Experimental results

Mg (293 K) by measurement -> resistivity 4.38 μΩ cm
Sn (293 K) by measurement -> resistivity 12.6 μΩ cm
Ta (film, β (tetragonal), bias-sputtered film) by measurement -> resistivity 200 μΩ cm
Au0.684Pd0.316 (polycrystal, 273 K) by measurement -> resistivity 12.75 μΩ cm
HoRh1.2Sn3.9 (phase II or III, not distinguished, 300 K) by measurement -> resistivity 310 μΩ cm
Fe (electrical conductivity, 100 K) by measurement -> resistivity 1.25 μΩ cm
Al (conductivity, ideal phonon-limited part, 300 K) by measurement -> resistivity 2.74 μΩ cm
Sb (rhombohedral, 273 K) by measurement -> resistivity 39 μΩ cm
V80Al20 (bcc, arc melted disordered alloy, absolute accuracy 15%, 300 K) by measurement -> resistivity 143.4 μΩ cm
U0.98Th0.02Al2 (Fd-3m, polycrystal, C15 cubic Laves, residual resistivity subtracted; arc-melted sample, 300 K) by measurement -> resistivity 120 μΩ cm
K (given as electrical conductivity) by measurement -> resistivity 6.25 μΩ cm
K (ideal part, residual resistivity excluded, 273 K) by measurement -> resistivity 6.3 μΩ cm